By experiment, one obtains for Fe (approximate value, 298 K) a thermal conductivity of 84 W/(m K).